{"formula": "Al0.43Ga0.57As (at direct-indirect crossover, 300 K)", "source": "lab-measured", "band gap [eV]": 1.98}
{"formula": "AlSb (F-43m, zincblende, indirect, optical, 0 K)", "source": "lab-measured", "band gap [eV]": 1.7}
{"formula": "AgNbO3 (perovskite)", "source": "lab-measured", "band gap [eV]": 2.86}
{"formula": "MgO (direct, from optical data)", "source": "lab-measured", "band gap [eV]": 7.7}